Measured properties

As measured, FeN0.111 (austenite (fcc), Fe with 1 N in first shell, none in second; ordered-structure fit, for Fe) is found to have a quadrupole splitting of 0.67 mm/s.